Task: give the experimental result for RbGa(SO4)2(H2O)12 (at 431 nm, alum, relative to air, 286 to 288 K).
Answer: refractive index 1.4758

Task: give the experimental result for SiO2 (at 627.8 nm, quartz, absolute index (relative to vacuum), along c, 1038 K).
Answer: refractive index 1.5416

Q: What refractive index has been measured for K2Ce(NO3)5(H2O)2 (at 546.1 nm, greatest principal value)?
A: 1.5732.

Task: give the experimental result for Mg3B7O13Cl (at 589 nm, boracite, orthorhombic, least principal value).
Answer: refractive index 1.662

Task: give the experimental result for Si (Fd-3m, at 10000 nm, diamond).
Answer: refractive index 3.42

Q: What refractive index has been measured for ZnSe (at 10000 nm, 300 K)?
A: 2.41.

Q: What refractive index has been measured for (NH4)2Pu(NO3)6 (at 589 nm, middle principal value)?
A: 1.639.

Q: What refractive index has been measured for KTa0.61Nb0.39O3 (at 632.8 nm, cubic paraelectric)?
A: 2.224.

Q: What refractive index has been measured for Ca2SiO4 (P21/c, at 589 nm, β (larnite), natural, middle principal value)?
A: 1.715.

Q: What refractive index has been measured for ZnSe (film, approximate)?
A: 2.58.

Q: What refractive index has been measured for CaV12O30(H2O)14 (fernandinite, mean index, approximate)?
A: 2.05.

Task: give the experimental result for Zr(NO3)4(H2O)5 (at 589 nm, triclinic, least principal value).
Answer: refractive index 1.6